Laboratory data

By experiment, one obtains for Cs3Bi (sum of gap and electron affinity) an ionisation energy of 2 eV.

By experiment, one obtains for CuI an ionisation energy of 5.2 eV.

By experiment, one obtains for Ge (photoelectric threshold, 300 K) an ionisation energy of 4.8 eV.

Measurements on CuSbS2 (thermally treated, after in vacuo surface cleaning, residual Na and oxide) yield an ionisation energy of 4.98 eV.

By experiment, one obtains for ZnO (n-type, depends on adsorbed gases) an ionisation energy of 6.8 eV.

Measurements on GaAs ((110) face, cleaved surface) yield an ionisation energy of 5.47 eV.

Measurements on Cu3BiS3 (film, wittichenite, sputter-cleaned surface) yield an ionisation energy of 5.18 eV.

By experiment, one obtains for SrF2 (printed as work function, counted from valence band top) an ionisation energy of 10.96 eV.

Measurements on AlSb ((110) face, 2e+17 carriers per cm³, p-type, 300 K) yield an ionisation energy of 5.22 eV.

Measurements on Se yield an ionisation energy of 6 eV.

By experiment, one obtains for K3Sb (film, photoelectric threshold energy) an ionisation energy of 2.6 eV.

By experiment, one obtains for C60 (fullerite) an ionisation energy of 6.2 eV.